Reported measurements

- KNbO3 (orthorhombic perovskite, mm2, r42): Pockels coefficient (experimental) 380 pm/V
- CdGa2S4 (at 500 nm, r63): Pockels coefficient (experimental) 3.5 pm/V
- KTa0.35Nb0.65O3 (tetragonal, r42 = r51): Pockels coefficient (experimental) 1100 pm/V
- ZnTe (at 589 nm, r41, unclamped): Pockels coefficient (experimental) 4.51 pm/V
- ZnSe (at 633 nm, cubic, r41, clamped (high frequency)): Pockels coefficient (experimental) 2 pm/V
- InP (F-43m, at 1064 nm, zincblende, r41): Pockels coefficient (experimental) 1.34 pm/V
- KH2PO4 (r63, clamped, magnitude (sign given as negative)): Pockels coefficient (experimental) 8.15 pm/V
- KH2PO4 (at 550 nm, r41, low frequency): Pockels coefficient (experimental) 8.8 pm/V
- KH2PO4 (r63, clamped (high frequency)): Pockels coefficient (experimental) 8.15 pm/V
- HgS (at 633 nm, α (cinnabar), r11, unclamped): Pockels coefficient (experimental) 3.1 pm/V
- CuGaS2 (I-42d, at 3390 nm, chalcopyrite, r63, clamped): Pockels coefficient (experimental) 1.05 pm/V
- LiNbO3 (at 1150 nm, trigonal 3m, r22, unclamped): Pockels coefficient (experimental) 5.4 pm/V
- K2Mn2(SO4)3 (at 453 nm, r41): Pockels coefficient (experimental) 2 pm/V
- Pb0.92La0.08(Zr0.65Ti0.35)0.98O3 (film, effective rc = r33-(n13/n33)^3 r13, (101)-oriented film on SrTiO3): Pockels coefficient (experimental) 44 pm/V
- LiNbO3 (at 632.8 nm, 3m, r22, clamped, congruent Li/Nb=0.972): Pockels coefficient (experimental) 3.4 pm/V
- CdS (P63mc, greenockite, r13, clamped): Pockels coefficient (experimental) 1.1 pm/V